When Rh2P is measured, the superconducting temperature is 1.3 K.